Experimental results

compound	melting point (experimental) [°C]
NH4V(SO4)2(H2O)12 (Pa-3)	49
SrF2 (cubic)	1473
CaAl2Si2O8 (anorthite)	1549
HgS	850
Ce2(WO4)3	1089
Co4S3 (incongruent)	930
Ca12Al14O33 (cubic, in air of normal humidity, takes up some water)	1391.5
CaFeSiO4 (olivine, in equilibrium with metallic iron)	1230